Experimental results

compound & method & linear thermal expansion coefficient [10⁻⁶/K] \\
\hline
Au (mean from 0 °C, 273.15 to 373.15 K) & experiment & 14.2 \\
C (graphite, natural graphite, along c, 288 to 1073 K) & experiment & 23.8 \\
Ti6O (300 to 400 K) & experiment & 4.5 \\
Y (500 K) & experiment & 10.1 \\